Experimental results

| composition | bond length [Å], experimental |
|---|---|
| (NH4)2H6CeMo12O42(H2O)12 (R-3, terminal oxygen, shortest Mo-O, for Mo-O) | 1.7 |
| KAlSi3O8 (C2/m, orthoclase, mean over T2 tetrahedron, for Si-O) | 1.6 |
| Al13Cr4Si4 (α, for Si-Al) | 2.4 |
| FeS2 (Pa-3, pyrite, for Fe-S) | 2.3 |
| AgI (zincblende or wurtzite form, not distinguished, for Ag-I) | 2.8 |
| Li2BeF4 (for Be-F) | 1.6 |
| Nd2(SO4)3(H2O)8 (to O(4), one of eight Nd-O, for Nd-O) | 2.5 |
| CoPu3 (Cmcm, Re3B type, for Co-Pu) | 2.7 |
| KCu2(H3O2)(SO4)2 (C2/m, shortest of three distances, for S-O) | 1.4 |
| CaCO3 (for C-O) | 1.3 |
| BaSeS4O6(H2O)2 (for Se-S) | 2.2 |
| Ce3Co11B4 (P6/mmm, Ce3Co11B4 type, for Ce-B) | 2.9 |